| Crystal | Bandgap (eV) |
|---|---|
| RuSbTe | 0.5 |
| Hg0.8Cd0.2Te | 0.17 |